Experimental results

Q: What standard entropy has been measured for LaS (298.15 K)?
A: 73.2 J/(mol K).

Task: give the experimental result for FeOOH (goethite, 298.15 K).
Answer: standard entropy 60.38 J/(mol K)